| Material | Band gap (eV) |
|---|---|
| cobalt aluminide | 0 |
| Al2SiO5 | 9.4 |